Laboratory data

Ca0.75Fe4Sb12 (Im-3, polycrystal, skutterudite, 99% dense, elastic, 298 K) | measured | Debye temperature 300 K
Ti (P63/mmc, hcp, from low-temperature data, calorimetric) | measured | Debye temperature 430 K
Cu0.325Ti0.675 (amorphous, melt-spun ribbon, from low-temperature T^3 term, calorimetric) | measured | Debye temperature 323 K
KTaO3 | measured | Debye temperature 311 K
Si (Fd-3m, diamond structure) | measured | Debye temperature 645 K
SnTe (thermodynamic Debye temperature, calorimetric) | measured | Debye temperature 130 K
Au (298 K) | measured | Debye temperature 178 K
CaF2 (fluorite) | measured | Debye temperature 470 K
NaI (Fm-3m, rock salt, from Hill average velocities, elastic, 298 K) | measured | Debye temperature 156.5 K
Ag (calorimetric, 35 to 873 K) | measured | Debye temperature 215 K
LiCl (Fm-3m, NaCl structure, elastic, 298 K) | measured | Debye temperature 394 K
Ce (from heat capacity near T = half theta, calorimetric) | measured | Debye temperature 110 K
La (low-temperature limit, calorimetric) | measured | Debye temperature 142 K
ZnGeP2 (I-42d, chalcopyrite) | measured | Debye temperature 420 K
NaCl (from heat capacity at T via T^3 law, calorimetric, 15 K) | measured | Debye temperature 297 K
CsAu (Pm-3m, CsCl type, from Moessbauer data, at 1 bar) | measured | Debye temperature 72 K